| formula | density [g/cm³], measured |
|---|---|
| Cs (rounded value, 298 K) | 1.9 |